Laboratory data

compound	superconducting temperature (measured) [K]
(Pb0.5Cu0.5)(Eu0.75Ce0.25)2(Sr0.875Nd0.125)2Cu2O9 (ceramic, 1222, onset, oxygen content approximate, nearly single-phase)	32
CoU6	2.29
Rb3C60 (fcc, early report on Rb-doped C60)	29
YBa2Cu2.7Co0.3O7 (film, oxygen content 7-delta)	20
Bi2Sr2CaCu2O8.180 (film, 3e+21 carriers per cm³, overdoped; oxygen content inferred from Tc)	86
MgB2	39
IrNb (P42/mnm, D8b)	7.9
La (lower of two listed values)	4.8
Bi2Sr2Ca2Cu3O10 (oxygen-doped)	108
SrFe0.875Co0.125AsF (polycrystal)	4
Yb1.2Mo6S8 (Chevrel)	9.1
RhTh (Cmcm, B_f)	0.36
Bi2Sr2Cu2O7 (nominal composition)	22
Tb2Mo3Si4 (approximate)	0.8
Nd1.85Th0.15CuO4 (I4/mmm, T', onset, slightly oxygen deficient (O4-y))	19
UPt3 (upper of two transitions, approximate)	0.54
SmBa2Cu3O7 (ceramic, orthorhombic 1-2-3, zero resistance; oxygen content 7-delta)	87.2
Tl2Ba2CuO6 (nominal ideal oxygen content)	90
Rb1.5K1.5C60 (fcc)	22.15
La5Si3	1.6
Nd1.85Ce0.15CuO4 (film, approximate, epitaxial, grown in N2O, short vacuum anneal)	20
V77Ge23 (Pm-3n, A15, nonstoichiometric V3Ge)	6
In	3.405
Li	0.0004
Hg3Li (hexagonal)	1.7
Sr2RuO4 (residual resistivity ratio 576)	1.3
Bi2Sr2CaCu2O8 (sample-dependent)	61
KRb2C60 (fcc, average of two samples)	25.4
In3Sn	5.5
Al5Nb24Ti40V5Zr26 (polycrystal, bcc, as-cast, zero resistivity)	5.5
Rh4Sn13Y3 (cP40)	3.2
PtBiSe (Pa-3, C2)	1.45